Laboratory data

formula & method & density [g/cm³] \\
\hline
YFe10Mo2 (I4/mmm, ThMn12 type, theoretical density from lattice constants) & experiment & 7.9733 \\
ScB2 & experiment & 3.667 \\
CuPbAsS3 (seligmannite, calculated from X-ray cell) & experiment & 5.41 \\
Al2O3 (powder, refractory grade powder) & experiment & 3.95 \\
K3Sb & experiment & 2.35 \\
CaN2O2(H2O)4 (298 K) & experiment & 1.834 \\
TaC (theoretical full density) & experiment & 14.5 \\
Co2SiO4 & experiment & 4.63 \\
V (298 K) & experiment & 6.09 \\
Mn4Be3Si3O12S (helvite) & experiment & 3.32 \\
TiO (14% of both cation and anion sites vacant) & experiment & 4.96 \\
NH4B5O8(H2O)4 & experiment & 1.565 \\
Ag3GaF6(H2O)10 (orthorhombic) & experiment & 2.9 \\
FeI2 & experiment & 5.32 \\
Mg (fully dense) & experiment & 1.738 \\
Cu0.706Zn0.294 (70Cu-30Zn brass) & experiment & 8.53 \\
NaPO3 & experiment & 2.58 \\
CsIn(SO4)2(H2O)12 (alum, 298 K) & experiment & 2.212 \\
Ag8SiTe6 (γ, cubic, calculated from lattice parameter, 298 K) & experiment & 7.192 \\
Pt20Pu31 (I4/mcm, directly measured, not X-ray density) & experiment & 15.55 \\
MoO3 (298 K) & experiment & 4.7 \\
HgGa2S4 (I-4) & experiment & 4.95 \\
Cu2Se (berzelianite, cubic, X-ray density, 443 K) & experiment & 6.835 \\
Pb3(SeO3)Cl4(H2O) (orlandiite, triclinic, calculated from X-ray cell) & experiment & 5.66 \\